Laboratory data

composition & method & heat capacity [J/(mol K)] \\
\hline
Al2O3 (R-3c, corundum, 300 K) & experiment & 79 \\
PdO (298.15 K) & experiment & 31.38 \\